Measured properties

[measured] CsFeF4 (α, orthorhombic, 298 K): unit cell = b = 7.801 Å